When Bi (along c, 313 K) is measured, the linear thermal expansion coefficient is 16 10⁻⁶/K. When Mn (δ, 1500 K) is measured, the linear thermal expansion coefficient is 41 10⁻⁶/K.